When RbHSO4 (at 100 kHz, along b, 298 K) is measured, the static permittivity is 8.